| compound | elastic constant C44 [GPa], experimental |
|---|---|
| KI (cubic, 300 K) | 3.64 |
| MoS2 | 18.9 |
| CsI (Pm-3m, CsCl type, adiabatic, 286 K) | 6.44 |
| Mg1.834Fe0.166SiO4 (olivine) | 66.7 |